According to lab measurements, Ni0.49Fe0.51 (approximate composition, typical value) has a Curie temperature of 520 °C.
In the laboratory, CrO2 shows a Curie temperature of 114 °C.
According to lab measurements, MnAl (τ, ordered face-centred tetragonal, near-stoichiometric composition, metastable, face-centred cell) has a Curie temperature of 380 °C.
In the laboratory, Ni (approximate, 99.87% pure) shows a Curie temperature of 360 °C.
In the laboratory, Fe75P15C10 (amorphous, liquid-quenched glass) shows a Curie temperature of 320 °C.
According to lab measurements, Mg1.2Fe1.6V0.2O4 (Fd-3m, spinel, slowly cooled) has a Curie temperature of 222 °C.
In the laboratory, Ni0.55Pt0.45 shows a Curie temperature of -71 °C.
In the laboratory, Mn0.25Co0.25Al0.50 (Pm-3m, kappa phase (CsCl type)) shows a Curie temperature of 121 °C.
According to lab measurements, Fe2O3 (γ, approximate) has a Curie temperature of 600 °C.
According to lab measurements, NiFeInO4 (slowly cooled from 1400 C) has a Curie temperature of 40 °C.
According to lab measurements, Ni0.952Ti0.048 has a Curie temperature of 207 °C.
In the laboratory, Fe3O4 (magnetite) shows a Curie temperature of 570 °C.
In the laboratory, MgFe2O4 (Fd-3m, spinel, slowly cooled) shows a Curie temperature of 375 °C.
According to lab measurements, Ni0.979W0.021 has a Curie temperature of 270 °C.
In the laboratory, BaFe12O19 (ceramic, hexagonal, approximate) shows a Curie temperature of 450 °C.
In the laboratory, Fe3O4 (magnetite) shows a Curie temperature of 585 °C.
In the laboratory, Fe0.64Zr0.36 (Fd-3m, MgCu2 type, Zr-rich limit of homogeneity range) shows a Curie temperature of 310 °C.
According to lab measurements, Sm0.85Tm2.15Fe5O12 (Ia-3d, film, garnet) has a Curie temperature of 272 °C.
In the laboratory, Ni0.9634Si0.0366 (solid solution) shows a Curie temperature of 234 °C.
In the laboratory, Co shows a Curie temperature of 1120 °C.
According to lab measurements, Ni (polycrystal, 99.9% Ni, annealed) has a Curie temperature of 358 °C.
According to lab measurements, Fe78Si9B13 (amorphous, melt-spun ribbon) has a Curie temperature of 415 °C.
In the laboratory, Mg1.3Fe1.4V0.3O4 (Fd-3m, spinel, slowly cooled) shows a Curie temperature of 183 °C.
In the laboratory, Fe3P (body-centred tetragonal) shows a Curie temperature of 443 °C.